{"formula": "Kr (Fm-3m, fcc, 8 K)", "source": "measured", "Grüneisen parameter": 2.8}
{"formula": "CaCO3 (R-3c, calcite, 298 K)", "source": "measured", "Grüneisen parameter": 0.55}
{"formula": "NaCl (Fm-3m, rock salt, 300 K)", "source": "measured", "Grüneisen parameter": 1.6}
{"formula": "Co (heat capacity taken from Debye model, 298 K)", "source": "measured", "Grüneisen parameter": 2.4}